Reported measurements

- CaP2O6 (at 589 nm, biaxial form, least principal value): refractive index (experimental) 1.587
- Na8Sn5O2S12(H2O)32 (at 589 nm, middle principal value): refractive index (experimental) 1.79
- Na2SiO3(H2O)6 (at 589 nm, middle principal value): refractive index (experimental) 1.473
- NaBO2 (at 589 nm, least principal value): refractive index (experimental) 1.461
- Na2B4O7(H2O)10 (at 589 nm, borax, greatest principal value): refractive index (experimental) 1.47
- TiO2 (film): refractive index (experimental) 2.4
- SrClF (at 589 nm, in the basal plane): refractive index (experimental) 1.651
- ZnS (at 450 nm, uniaxial crystal, along c): refractive index (experimental) 2.477
- Na2SiO3 (orthorhombic, single listed value): refractive index (experimental) 1.52
- MgF2 (typical value, in the basal plane): refractive index (experimental) 1.378
- FeCO3 (at 589 nm, siderite, in the basal plane): refractive index (experimental) 1.87
- KClO4: refractive index (experimental) 1.4717
- Cu2AsO4OH (at 589 nm, middle principal value): refractive index (experimental) 1.8
- Be (at 413.3 nm, 298 K): refractive index (experimental) 2.95
- (NPBr2)3 (Pnma, least principal value): refractive index (experimental) 1.72
- HfO2 (film, at 550 nm, reactive electron beam evaporated, substrate at 250 C, amorphous/crystalline): refractive index (experimental) 1.95
- RbCl (Fm-3m, at 589 nm, NaCl type, 291 K): refractive index (experimental) 1.494
- Y2O3 (at 4850 nm): refractive index (experimental) 1.843
- KH2PO4 (at 600 nm, absolute, relative to vacuum, in the basal plane, 297.95 K): refractive index (experimental) 1.5093
- CaCO3 (R-3c, at 656.3 nm, calcite, relative to air, in the basal plane, 298 K): refractive index (experimental) 1.6545
- CaTiSiO5 (C2/c, at 486.1 nm, titanite, greatest principal value): refractive index (experimental) 2.0446
- Ca2P2O7 (at 589 nm): refractive index (experimental) 1.585
- Ca9(SiO4)4(OH)2 (at 589 nm, middle principal value): refractive index (experimental) 1.629
- LiAlSi4O10 (at 589 nm, petalite): refractive index (experimental) 1.5